Values from experiment

According to lab measurements, Bi6Zn2Ta4O21 (β, monoclinic zirconolite, at 5.6 GHz, approximate) has a static permittivity of 61.5.
According to lab measurements, AlN (ceramic, at 1 MHz, sintered substrate) has a static permittivity of 8.8.
According to lab measurements, Ba3MnTa2O9 (ceramic, at microwave frequency, sintered in air) has a static permittivity of 27.
According to lab measurements, LiH3(SeO3)2 (tensor component eps11, along a, 298 K) has a static permittivity of 13.
According to lab measurements, Ba3CaTa2O9 (ceramic, perovskite, microwave, 7 GHz) has a static permittivity of 30.
According to lab measurements, Ba(Dy0.3Bi0.2Nb0.5)O3 (ceramic, microwave) has a static permittivity of 48.6.
According to lab measurements, TiO2 (P42/mnm, rutile, in the basal plane) has a static permittivity of 92.
In the laboratory, Ta2O5 (amorphous, film) shows a static permittivity of 24.